copper gallium selenide
Energy gap: 1.68 eV

gallium(III) phosphide (GaP)
Energy gap: 2.26 eV